Values from experiment

When Fe (α, for C) is measured, the activation energy of diffusion is 80.3 kJ/mol. When Fe73Al27 (Im-3m, A2, for Mn) is measured, the activation energy of diffusion is 231 kJ/mol. Researchers measured MgO (for Co, 1273 to 2073 K) and found that its activation energy of diffusion is 206.8 kJ/mol. When Cu (for Ag, 1043 to 1343 K) is measured, the activation energy of diffusion is 195.02 kJ/mol. Researchers measured Nb (for Nb) and found that its activation energy of diffusion is 397.7 kJ/mol. Researchers measured Cd (P63/mmc, hcp, for Cd) and found that its activation energy of diffusion is 82 kJ/mol. When Ge (for Ni, 900 to 1200 K) is measured, the activation energy of diffusion is 87 kJ/mol. Researchers measured Cu (for Tl, 1058 to 1269 K) and found that its activation energy of diffusion is 181.3 kJ/mol. When W (for W) is measured, the activation energy of diffusion is 590 kJ/mol. When Nb (for Fe) is measured, the activation energy of diffusion is 325.3 kJ/mol. When Fe (99.7% Fe, for Fe) is measured, the activation energy of diffusion is 280 kJ/mol. When Fe (γ, interdiffusion, 0.6-4.6 at.% As, for As) is measured, the activation energy of diffusion is 246.6 kJ/mol. When NaAlSi3O8 (albite, diffusion of water, for H2O) is measured, the activation energy of diffusion is 89 kJ/mol. Researchers measured Rb (Im-3m, bcc, for Rb) and found that its activation energy of diffusion is 39.4 kJ/mol. When Fe (γ, for Fe) is measured, the activation energy of diffusion is 270 kJ/mol. Researchers measured AuZn (β', ordered, for Au, 701 to 923 K) and found that its activation energy of diffusion is 138.6 kJ/mol. When Ca (Im-3m, bcc, for U, 773 to 1073 K) is measured, the activation energy of diffusion is 146 kJ/mol. Researchers measured Fe0.82V0.18 (polycrystal, paramagnetic range, for Fe, 1153 to 1473 K) and found that its activation energy of diffusion is 258.3 kJ/mol. When Co0.8Ni0.2 (polycrystal, paramagnetic region, for Ni, 1363 to 1519 K) is measured, the activation energy of diffusion is 275.1 kJ/mol. When W0.933Re0.067 (for C) is measured, the activation energy of diffusion is 151.1 kJ/mol. When Cu (interdiffusion, dilute limit, for Sb, 919 to 1040 K) is measured, the activation energy of diffusion is 185 kJ/mol. Researchers measured Al2O3 (oxygen partial pressure about 0.21, for Fe) and found that its activation energy of diffusion is 318 kJ/mol. Researchers measured TiH1.9 (γ, for H) and found that its activation energy of diffusion is 42.7 kJ/mol. Researchers measured Ag0.589Mg0.411 (polycrystal, for Ag, 773 to 973 K) and found that its activation energy of diffusion is 139 kJ/mol. When Zr (P63/mmc, α (hcp), for T) is measured, the activation energy of diffusion is 37.9 kJ/mol. Researchers measured Yb (polycrystal, γ, for Yb, 1031 to 1083 K) and found that its activation energy of diffusion is 121 kJ/mol. When KCl (Fm-3m, rock salt, for Cl) is measured, the activation energy of diffusion is 231 kJ/mol. When Al (for Mn, 743 to 929 K) is measured, the activation energy of diffusion is 208 kJ/mol. When MgAl2O4 (extrinsic, undoped crystal with Si impurity, for Cr, 1573 to 1873 K) is measured, the activation energy of diffusion is 337 kJ/mol. When Ti (Im-3m, β (bcc), for O) is measured, the activation energy of diffusion is 130.6 kJ/mol. When Nb (combined data from several sources, for N, 623 to 1873 K) is measured, the activation energy of diffusion is 161.5 kJ/mol. Researchers measured Co0.9478Mn0.0522 (polycrystal, 1141 K to Curie temperature, for Mn) and found that its activation energy of diffusion is 268.4 kJ/mol.